[experimental] FeSn1.95Sb0.05 (relative to alpha-Fe, for Fe, 300 K): isomer shift = 0.5 mm/s
[experimental] KAu(CN)2I2 (relative to 197Pt/Pt source, liquid helium temperature, for Au): isomer shift = 2.78 mm/s
[experimental] Fe6(OH)12CO3(H2O)3 (carbonate green rust, Fe(II) doublet D1, relative to alpha-Fe at room temperature, for Fe, 298 K): isomer shift = 1.13 mm/s
[experimental] (NH4)2FeCl5(H2O) (relative to Fe metal at room temperature, for Fe, 200 K): isomer shift = 0.48 mm/s